{"formula": "Tl", "source": "experimental", "cohesive energy [kJ/mol]": 182}
{"formula": "Au (standard enthalpy of atomisation at 298 K, 298 K)", "source": "experimental", "cohesive energy [kJ/mol]": 368}
{"formula": "V (atomization enthalpy at 298 K, not 0 K, 298 K)", "source": "experimental", "cohesive energy [kJ/mol]": 515.5}
{"formula": "Ir (enthalpy of sublimation at 25 C, 298 K)", "source": "experimental", "cohesive energy [kJ/mol]": 690}
{"formula": "Ni (atomization enthalpy at 298 K, 298 K)", "source": "experimental", "cohesive energy [kJ/mol]": 429.7}
{"formula": "Ag2O (298 K)", "source": "experimental", "cohesive energy [kJ/mol]": 849.32}
{"formula": "Ni (heat of sublimation at 25 C, 298 K)", "source": "experimental", "cohesive energy [kJ/mol]": 429.6}
{"formula": "Mo (enthalpy of atomisation at 298.15 K, 298 K)", "source": "experimental", "cohesive energy [kJ/mol]": 659}
{"formula": "Xe (solid, standard sublimation enthalpy)", "source": "experimental", "cohesive energy [kJ/mol]": 16}
{"formula": "Tl (0 K)", "source": "experimental", "cohesive energy [kJ/mol]": 182}
{"formula": "Al (standard enthalpy of atomisation, 298 K)", "source": "experimental", "cohesive energy [kJ/mol]": 326.4}
{"formula": "Co (enthalpy of atomisation at 298.15 K, 298.15 K)", "source": "experimental", "cohesive energy [kJ/mol]": 424.7}
{"formula": "Ca (atomisation enthalpy at 298 K, from standard state, 298 K)", "source": "experimental", "cohesive energy [kJ/mol]": 178.2}
{"formula": "Ir (standard enthalpy of atomization at 25 C, most stable form, 298 K)", "source": "experimental", "cohesive energy [kJ/mol]": 690}
{"formula": "PbS (298 K)", "source": "experimental", "cohesive energy [kJ/mol]": 574.2}
{"formula": "Cr2O3 (atomisation enthalpy at 298 K, 298.15 K)", "source": "experimental", "cohesive energy [kJ/mol]": 2680.4}
{"formula": "Ir (standard enthalpy of atomization)", "source": "experimental", "cohesive energy [kJ/mol]": 671}
{"formula": "Am (dhcp, enthalpy of sublimation)", "source": "experimental", "cohesive energy [kJ/mol]": 285}
{"formula": "Bi (enthalpy of atomisation at 298 K, 298 K)", "source": "experimental", "cohesive energy [kJ/mol]": 209.6}
{"formula": "Cu (enthalpy of atomization at 298.15 K, 298.15 K)", "source": "experimental", "cohesive energy [kJ/mol]": 338.3}
{"formula": "In (distorted ccp, standard enthalpy of atomisation, 298 K)", "source": "experimental", "cohesive energy [kJ/mol]": 243}
{"formula": "Tc (sublimation enthalpy to atoms)", "source": "experimental", "cohesive energy [kJ/mol]": 678}
{"formula": "Pd (fcc)", "source": "experimental", "cohesive energy [kJ/mol]": 376}
{"formula": "Ir (enthalpy of atomization from standard state, 298 K)", "source": "experimental", "cohesive energy [kJ/mol]": 671}